S (α-S) | measured | elastic constant C12 2.99 GPa
PbMoO4 | measured | elastic constant C12 68.3 GPa
Ru (hexagonal, 298 K) | measured | elastic constant C12 187.8 GPa
C (Fd-3m, diamond, isotopically pure 12C (13C fraction 0.0)) | measured | elastic constant C12 124.8 GPa
MgO (Fm-3m, periclase) | measured | elastic constant C12 95 GPa
SiO2 (β, hexagonal, adiabatic, high-temperature phase) | measured | elastic constant C12 16 GPa
KCl0.613Br0.387 (298 K) | measured | elastic constant C12 6.6 GPa
Ge (Fd-3m, diamond) | measured | elastic constant C12 48 GPa
Ba2Si2TiO8 (fresnoite, constant electric field, 298 K) | measured | elastic constant C12 36 GPa
HIO3 (α) | measured | elastic constant C12 6 GPa
SrSO4 (celestine, 293 K) | measured | elastic constant C12 77.3 GPa
SrCl2 (Fm-3m) | measured | elastic constant C12 16.4 GPa
SiO2 (α-quartz) | measured | elastic constant C12 7 GPa
Na0.91Ca0.09Al1.09Si2.91O8 (plagioclase, natural An9, finely twinned, treated as monoclinic, X=a Y=b Z=c*) | measured | elastic constant C12 36.3 GPa
Cu (Fm-3m, fcc) | measured | elastic constant C12 125 GPa
W (Im-3m, bcc, 300 K) | measured | elastic constant C12 204.53 GPa
Fe (373 K) | measured | elastic constant C12 132 GPa
Al2O3 (sapphire, 293 K) | measured | elastic constant C12 160 GPa
Y (P63/mmc, α) | measured | elastic constant C12 29.2 GPa
Ti (hexagonal, 298 K) | measured | elastic constant C12 90 GPa
Y3Al5O12 (Ia-3d, 300 K) | measured | elastic constant C12 111 GPa
Ni2SiO4 (spinel, 298 K) | measured | elastic constant C12 155 GPa
MgSiO3 (perovskite, 295 K) | measured | elastic constant C12 114 GPa
Mg2SiO4 (wadsleyite, adiabatic, 298 K) | measured | elastic constant C12 75 GPa